Q: What formation enthalpy has been measured for TeO2 (298 K)?
A: -325.5 kJ/mol.

Task: give the experimental result for AgAs3Se5 (298 K).
Answer: formation enthalpy -112.5 kJ/mol

Q: What formation enthalpy has been measured for ZnS (298.15 K)?
A: -205.18 kJ/mol.

Task: give the experimental result for SiO2 (quartz, 298 K).
Answer: formation enthalpy -910.42 kJ/mol